composition	static permittivity (experimental)
BaTiO3 (ceramic, poled, along poling axis, constant strain (clamped))	1260
NaNbO3 (small alternating voltage, along a, 298 K)	76
ZnAl2O4 (Fd-3m, ceramic, spinel, at microwave frequency)	8.5
CaCO3 (R-3c, calcite, long-wave electrical value, in the basal plane)	8.5
Ba5Nb4O15 (ceramic, at 4.7 GHz)	39
Ba4Sm8Li4Ti18O54 (ceramic, microwave frequency)	94.8
Ba4(Sm0.4Nd0.6)9.33Ti18O54 (ceramic, at 4 GHz)	83.4
PbI2 (in the basal plane)	26.4
BaZr0.25Ti0.75O3 (film, perovskite, zero field, low frequency, polycrystalline film on Pt/Ti/SiO2/Si, 298 K)	507
ZrO2 (cubic)	29.3
CaF2 (film, epitaxial on Si(100))	6.3
SiO2 (quartz, at 35 GHz, along c)	4.633
In0.53Ga0.47As (F-43m, zincblende, 300 K)	13.88
PbCO3 (cerussite, at 75 cm wavelength (400 MHz), along c)	19.2
Pb3O4 (at 400 MHz)	17.8
Na2S	5